Experimental results

In the laboratory, CePdSb shows a Curie temperature of 17 K. In the laboratory, Fe55.5V44.5 (approximate) shows a Curie temperature of 160 K. In the laboratory, NiSiF6(H2O)6 shows a Curie temperature of 0.15 K. According to lab measurements, Ni50Mn35.5In14.5 (Fm-3m, polycrystal, L2_1 austenite, ribbon annealed 10 min at 1073 K) has a Curie temperature of 299 K. In the laboratory, MnV2O4 (spinel) shows a Curie temperature of 56 K. In the laboratory, NdFe1.43Co8.57SiC0.5 (I41/amd, polycrystal, BaCd11 type) shows a Curie temperature of 760 K. According to lab measurements, MnSi (P213, film, B20, film on Si(111) by flash-lamp annealing) has a Curie temperature of 41 K. According to lab measurements, GdNi has a Curie temperature of 76 K. In the laboratory, GdGa shows a Curie temperature of 200 K. In the laboratory, Gd0.22Y0.78N (film) shows a Curie temperature of 12 K. According to lab measurements, Ni0.6Mg0.4Fe2O4 (Fd-3m, spinel) has a Curie temperature of 809 K. According to lab measurements, Co (bulk value, macroscopic precipitates) has a Curie temperature of 1382 K. In the laboratory, Fe3Si (Fm-3m, DO3) shows a Curie temperature of 840 K. In the laboratory, CoFe2O4 (Fd-3m, spinel) shows a Curie temperature of 770 K. In the laboratory, Dy3Fe27.4Cr1.6 (C2/m, powder) shows a Curie temperature of 442 K. According to lab measurements, LaCoPO (approximate) has a Curie temperature of 60 K. According to lab measurements, UGa2 has a Curie temperature of 129 K. In the laboratory, Sm1.5Gd0.5Fe15Co2 (R-3m, powder, Th2Zn17 type) shows a Curie temperature of 623 K. In the laboratory, Gd0.537Au0.463 (amorphous) shows a Curie temperature of 99 K. According to lab measurements, Fe2Hf (mixture of C14 and C15) has a Curie temperature of 591 K. In the laboratory, La0.67Ba0.33Mn0.95Ti0.05O3 (powder, unstressed) shows a Curie temperature of 264 K. In the laboratory, CrTe (P63/mmc, NiAs type) shows a Curie temperature of 340 K. In the laboratory, Ni80Fe20 (cubic) shows a Curie temperature of 815 K. According to lab measurements, Eu0.7Gd0.3S has a Curie temperature of 25 K. According to lab measurements, Ca2FeMoO6 (double perovskite) has a Curie temperature of 365 K. In the laboratory, FeCr2O4 (spinel) shows a Curie temperature of 80 K. According to lab measurements, Mn3Ge2 (antiferromagnetic below 164 K) has a Curie temperature of 283 K. According to lab measurements, TlNiF3 (6H hexagonal perovskite) has a Curie temperature of 150 K. In the laboratory, Fe (bcc) shows a Curie temperature of 1045 K. According to lab measurements, CuCr2Te3I (spinel) has a Curie temperature of 294 K. In the laboratory, SrRuO3 shows a Curie temperature of 162 K. In the laboratory, La0.665Dy0.035Ba0.3MnO3 shows a Curie temperature of 275 K.